Band-gap energy
- MgBi2O6: 1.8 eV
- Rh2O3 (I): 1.4 eV